- NH4I (CsCl structure): unit cell (measured) a = 4.379 Å
- Ba3MnNb2O9 (ceramic, perovskite, pseudocubic cell): unit cell (measured) a = 4.113 Å
- YOOH: unit cell (measured) a = 5.95 Å, b = 3.65 Å, c = 4.3 Å
- CaH2: unit cell (measured) a = 5.96 Å, b = 3.6 Å, c = 6.82 Å
- NiTe2 (P-3m1, CdI2 type): unit cell (measured) a = 3.855 Å
- ScO(OH) (α, diaspore type): unit cell (measured) a = 4.755 Å, b = 10.301 Å, c = 3.209 Å
- KNbO3 (tetragonal perovskite, 533 K): unit cell (measured) a = 4 Å, c = 4.07 Å
- Cu3SbSe4 (disordered zincblende, high-temperature phase, above 688 K): unit cell (measured) a = 5.6 Å